Experimental results

In the laboratory, SnZn2O4 (spinel, for Zn) shows an activation energy of diffusion of 76 kcal/mol.

In the laboratory, Mg (for Mg, in the basal plane, 773 to 903 K) shows an activation energy of diffusion of 33 kcal/mol.

In the laboratory, U (β, chemical diffusion, for Xe, 973 to 1023 K) shows an activation energy of diffusion of 23 kcal/mol.

In the laboratory, Ag0.876In0.124 (for In) shows an activation energy of diffusion of 38.39 kcal/mol.

In the laboratory, Si (5e14 cm-3 background doping, P2O5-CaO glass source, surface concentration 3e18 cm-3, for P, 1470 to 1590 K) shows an activation energy of diffusion of 85.3 kcal/mol.

In the laboratory, Ti (polycrystal, β, low-activation-energy term of two-exponential fit, for Sn, 1223 to 1873 K) shows an activation energy of diffusion of 31.6 kcal/mol.

In the laboratory, Al0.555Ni0.445 (for Co, 1323 to 1623 K) shows an activation energy of diffusion of 47.1 kcal/mol.

In the laboratory, Co (polycrystal, paramagnetic, for Co, 1465 to 1570 K) shows an activation energy of diffusion of 62.2 kcal/mol.

In the laboratory, Ti (polycrystal, β, for P, 1223 to 1873 K) shows an activation energy of diffusion of 24.1 kcal/mol.

In the laboratory, Hf (α, for Hf, along c, 1493 to 1883 K) shows an activation energy of diffusion of 88.4 kcal/mol.

According to lab measurements, Ti (polycrystal, β, low-energy term of two-exponential fit, for Co, 1183 to 1923 K) has an activation energy of diffusion of 30.9 kcal/mol.

In the laboratory, Nb (polycrystal, for O, 296 to 1818 K) shows an activation energy of diffusion of 26.2 kcal/mol.

According to lab measurements, U (polycrystal, γ, for U, 1073 to 1343 K) has an activation energy of diffusion of 28.5 kcal/mol.

In the laboratory, Ag (for Hg, 926 to 1221 K) shows an activation energy of diffusion of 38.1 kcal/mol.

In the laboratory, Au0.525Cd0.475 (198Au tracer, for Au, 627 to 873 K) shows an activation energy of diffusion of 28.1 kcal/mol.

In the laboratory, ThO2 (polycrystal, for O) shows an activation energy of diffusion of 65.8 kcal/mol.

According to lab measurements, BeO (for Be) has an activation energy of diffusion of 100 kcal/mol.

In the laboratory, Ag (for Kr, 773 to 1073 K) shows an activation energy of diffusion of 35 kcal/mol.

According to lab measurements, Al (chemical diffusion, 1.0 at% Ag, for Ag, 773 to 868 K) has an activation energy of diffusion of 29.5 kcal/mol.

In the laboratory, Zn (240 C to melting point, for Zn, in the basal plane) shows an activation energy of diffusion of 24.3 kcal/mol.

In the laboratory, U (polycrystal, γ, for U, 1073 to 1323 K) shows an activation energy of diffusion of 26.6 kcal/mol.

In the laboratory, NaCl (for Cl) shows an activation energy of diffusion of 49 kcal/mol.

According to lab measurements, Fe (α, for C) has an activation energy of diffusion of 20.1 kcal/mol.

In the laboratory, Sn (for Hg, in the basal plane, 447 to 499 K) shows an activation energy of diffusion of 26.8 kcal/mol.

According to lab measurements, Fe0.82V0.18 (polycrystal, for Fe, 1153 to 1473 K) has an activation energy of diffusion of 61.7 kcal/mol.

According to lab measurements, Pr (polycrystal, β, for Ho) has an activation energy of diffusion of 26.3 kcal/mol.

According to lab measurements, SiO2 (amorphous, for Ne) has an activation energy of diffusion of 9.5 kcal/mol.

According to lab measurements, Ag0.7Zn0.3 (110Ag tracer, for Ag, 773 to 973 K) has an activation energy of diffusion of 36 kcal/mol.

According to lab measurements, Cu0.506Pt0.494 (for Cu, 1273 to 1566 K) has an activation energy of diffusion of 51 kcal/mol.

According to lab measurements, UO2 (Fm-3m, fluorite, approximate, stoichiometric, volume diffusion, for U) has an activation energy of diffusion of 130 kcal/mol.

In the laboratory, Fe0.98Ti0.02 (polycrystal, for Fe, 1173 to 1473 K) shows an activation energy of diffusion of 57.8 kcal/mol.

In the laboratory, Fe0.962Ni0.038 (γ, 0.06 wt% C, for Ni, 1323 to 1573 K) shows an activation energy of diffusion of 65.6 kcal/mol.